{"formula": "Cu69.4Al27.2Ni3.4", "source": "experimental", "density [g/cm³]": 6.8}
{"formula": "Al2SiO5 (P-1, kyanite, specific gravity)", "source": "experimental", "density [g/cm³]": 3.6}
{"formula": "Ag3Pb2Sb3S8 (diaphorite, monoclinic, calculated from X-ray cell)", "source": "experimental", "density [g/cm³]": 6.1}
{"formula": "CoPS (pyrite-type derivative, tetragonal, 298 K)", "source": "experimental", "density [g/cm³]": 5.1}
{"formula": "As2O3 (P21/c, claudetite, 298 K)", "source": "experimental", "density [g/cm³]": 4.2}
{"formula": "Hg3S2I2 (cubic)", "source": "experimental", "density [g/cm³]": 6.8}
{"formula": "K2MnO4 (Pnma, 296 K)", "source": "experimental", "density [g/cm³]": 2.8}
{"formula": "MoSi2 (I4/mmm, tetragonal)", "source": "experimental", "density [g/cm³]": 6.3}
{"formula": "CdCl2 (R-3m, C19)", "source": "experimental", "density [g/cm³]": 4}
{"formula": "In2O3 (298 K)", "source": "experimental", "density [g/cm³]": 7.2}
{"formula": "W (not alloyed)", "source": "experimental", "density [g/cm³]": 19}
{"formula": "Ce (293 K)", "source": "experimental", "density [g/cm³]": 6.7}
{"formula": "K3Na7Mg2(SO4)6(NO3)2(H2O)6 (humberstonite)", "source": "experimental", "density [g/cm³]": 2.2}
{"formula": "W2C (hexagonal, theoretical (fully dense), approximate)", "source": "experimental", "density [g/cm³]": 17}
{"formula": "Pb7Sb8S19 (C2/c, heteromorphite)", "source": "experimental", "density [g/cm³]": 5.7}
{"formula": "Fe3(AsO4)2(H2O)8 (P-1, symplesite, X-ray density from measured cell)", "source": "experimental", "density [g/cm³]": 3}
{"formula": "CeNi5Sn (P63/mmc, directly measured density)", "source": "experimental", "density [g/cm³]": 8.8}
{"formula": "ZnSO4(H2O)7 (288 to 298 K)", "source": "experimental", "density [g/cm³]": 2}
{"formula": "NaCr(SiO3)2 (ureyite (pyroxene))", "source": "experimental", "density [g/cm³]": 3.6}
{"formula": "(NH4)2TeCl6 (Fm-3m, K2PtCl6 type, 298 K)", "source": "experimental", "density [g/cm³]": 2.4}
{"formula": "Bi2Te3 (hexagonal, 298 K)", "source": "experimental", "density [g/cm³]": 7.7}
{"formula": "ZrB2 (hexagonal, theoretical density)", "source": "experimental", "density [g/cm³]": 6.1}
{"formula": "HgI2 (β (yellow, orthorhombic), 400 K)", "source": "experimental", "density [g/cm³]": 6.1}
{"formula": "Sm0.75Y0.25S", "source": "experimental", "density [g/cm³]": 6.1}
{"formula": "MnUO4 (Imma)", "source": "experimental", "density [g/cm³]": 7.6}
{"formula": "Y (printed as specific gravity)", "source": "experimental", "density [g/cm³]": 4.5}
{"formula": "NbC (Fm-3m, powder, NaCl type, 301 K)", "source": "experimental", "density [g/cm³]": 7.8}
{"formula": "PbS (773 K)", "source": "experimental", "density [g/cm³]": 7.3}
{"formula": "GeTe (R3m, rhombohedral, 300 K)", "source": "experimental", "density [g/cm³]": 6.2}
{"formula": "Rb4PdAu2Cl12 (cubic)", "source": "experimental", "density [g/cm³]": 3.9}
{"formula": "Fe(UO2)2(AsO4)2(H2O)8 (metakahlerite, tetragonal)", "source": "experimental", "density [g/cm³]": 3.8}
{"formula": "Ba4Ge2PbS8Br2 (orthorhombic, calculated from X-ray cell)", "source": "experimental", "density [g/cm³]": 4.5}